Experimental results

Experiment gives GaAs (acceptor on As site, for Si) a defect level above the valence band of 34.5 meV.
Experiment gives Ge (nonhydrogenic multiple acceptor, ionization energy, for Cu) a defect level above the valence band of 43.21 meV.
Experiments find that CdS (acceptor, for As) has a defect level above the valence band of 750 meV.
Experiment gives Ge (acceptor, ionization energy, for Be) a defect level above the valence band of 24.81 meV.